Laboratory data

Q: What thermal conductivity has been measured for PbTiO3 (tetragonal, 500 K)?
A: 2.8 W/(m K).

Q: What thermal conductivity has been measured for LiF?
A: 11.7 W/(m K).

Q: What thermal conductivity has been measured for YLiF4 (Nd-doped laser crystal, 0.8 wt% Nd2O3)?
A: 6 W/(m K).

Task: give the experimental result for Zr0.99Y0.01W2O8 (298 K).
Answer: thermal conductivity 0.65 W/(m K)

Task: give the experimental result for Gd3Sc2Ga3O12 (garnet, Cr-doped).
Answer: thermal conductivity 5.63 W/(m K)

Task: give the experimental result for ZrSiO4 (ceramic, zircon, 373 K).
Answer: thermal conductivity 6.69 W/(m K)

Task: give the experimental result for MgAl2O4 (Fd-3m, ceramic, spinel, 373 K).
Answer: thermal conductivity 14.8 W/(m K)

Task: give the experimental result for SiC (ceramic, 298 K).
Answer: thermal conductivity 85 W/(m K)